- YBa2Cu3O6.93 (Birch equation fit to low-pressure data, with B'=28): bulk modulus (measured) 115 GPa